Values from experiment

| compound | density [g/cm³], experimental |
|---|---|
| HgSe (F-43m, tiemannite, calculated from X-ray cell) | 8.24 |
| FeGe(OH)6 (P42/n, stottite) | 3.596 |
| NiCl2(H2O)6 (C2/m, nickelbischofite) | 1.929 |
| Rb2S | 2.9 |
| Na5P3O10 | 2.55 |
| Ca4Al2O6(SO4)(H2O)12 (monosulfate AFm) | 1.99 |
| CaAl12O19 (theoretical density) | 3.78 |
| CrB (288 K) | 6.1 |
| KSbWO6 (Fd-3m, powder, pyrochlore-related, calculated from X-ray cell) | 5.4886 |
| Mg6Mn2(CO3)(OH)16(H2O)4 (desautelsite, measured specific gravity) | 2.13 |
| PbCO3 (Pnma, cerusite, aragonite type) | 6.58 |
| Fe0.853Si0.147 (α (bcc)) | 7.35 |
| Ge (Fd-3m, diamond, 300 K) | 5.3 |
| Ga2O3 (α) | 6.4 |
| TiCl3 (R-3, α) | 2.71 |
| CoAs3 (slightly As-deficient, CoAs3-x) | 6.5 |
| PtAs2 (sperrylite) | 10.5 |
| Al2Si2O5(OH)4 (kaolinite, approximate, natural mineral) | 2.6 |
| LiCdBO3 (P-1, α, triclinic) | 4.5 |
| CdS (hexagonal, class 6mm) | 4.82 |
| CoFe2O4 (spinel) | 5.29 |
| Mg(NH4)2(PO3OH)2(H2O)4 (Pbca, schertelite, calculated from X-ray cell) | 1.84 |
| Sr (given as specific gravity) | 2.54 |
| CdGeAs2 (298 K) | 5.61 |